Laboratory data

[experimental] Ba3.87Sm9.42Ti18O54 (orthorhombic tungsten bronze-type, fundamental subcell, half the true superlattice c): unit cell = c = 3.82 Å
[experimental] Sr2YTaO6 (rock-salt-ordered double perovskite): unit cell = a = 5.79 Å, b = 5.82 Å, c = 8.2 Å
[experimental] CuSO4(H2O)5 (chalcanthite, 298 K): unit cell = a = 6.1 Å, b = 10.72 Å, c = 5.95 Å
[experimental] NaI (Fm-3m, rock-salt): unit cell = a = 6.5 Å
[experimental] Ru (hexagonal, 293 K): unit cell = a = 2.71 Å
[experimental] W2N (β, face-centered cubic): unit cell = a = 4.12 Å
[experimental] CuGaTe2 (I-42d, chalcopyrite, 298 K): unit cell = a = 6.01 Å, c = 11.93 Å
[experimental] Co(NH3)6(BF4)3 (J2_1 or related): unit cell = a = 11.21 Å
[experimental] KFeF3 (perovskite type): unit cell = a = 4.12 Å
[experimental] Sm1.133Fe4B4 (Fe-B sublattice subcell of composite structure, 298 K): unit cell = c = 3.9 Å
[experimental] NH3 (P213): unit cell = a = 5.14 Å
[experimental] ScRh3Si7 (R-3c): unit cell = a = 7.51 Å, c = 19.69 Å
[experimental] K3NdSi6O15 (β, Bb21m setting): unit cell = a = 14.37 Å, b = 15.52 Å, c = 14.27 Å
[experimental] Rb2O (Fm-3m, anti-fluorite, 298 K): unit cell = a = 6.75 Å
[experimental] Mg5Gd (β, fcc, equilibrium precipitate in Mg-Gd alloy): unit cell = a = 22.16 Å
[experimental] NaSbO3 (R-3m): unit cell = a = 5.3 Å, c = 15.96 Å
[experimental] LiAuF4: unit cell = a = 5.41 Å, b = 5.39 Å, c = 11.16 Å
[experimental] Fe (α, bcc, 293 K): unit cell = a = 2.86 Å
[experimental] PuH2.40 (cubic, 300 K): unit cell = a = 5.35 Å
[experimental] CaMnO3 (powder, cubic perovskite, doubled pseudo-cell, 98% of Mn as Mn4+, 298 K): unit cell = a = 7.44 Å
[experimental] Er3Al5O12 (Ia-3d, garnet): unit cell = a = 11.98 Å
[experimental] NaNbO3 (Pm-3m, cubic perovskite): unit cell = a = 3.95 Å
[experimental] B3Si (hexagonal R3m): unit cell = a = 6.32 Å, c = 12.71 Å
[experimental] (Mn0.78Fe0.22)23B6 (Fm-3m, τ, Cr23C6 type): unit cell = a = 10.7 Å
[experimental] BaPd2As2 (I4/mmm, second tetragonal structure, I4/mmm): unit cell = a = 4.49 Å, c = 20.64 Å
[experimental] CaZrO3 (perovskite): unit cell = a = 4.02 Å
[experimental] GeAsSe: unit cell = a = 5.06 Å, b = 10.12 Å, c = 11.69 Å
[experimental] Cs2MgCl4 (β-K2SO4 type): unit cell = a = 9.78 Å, b = 7.51 Å, c = 13.23 Å
[experimental] Te (hexagonal (A8)): unit cell = a = 4.44 Å
[experimental] NiTe (P63/mmc, powder, NiAs type): unit cell = c = 5.38 Å
[experimental] NaVO3(H2O)2 (munirite): unit cell = a = 16.72 Å, b = 3.64 Å, c = 8.02 Å
[experimental] Pd3Pb2Se2 (hexagonal axes): unit cell = a = 5.88 Å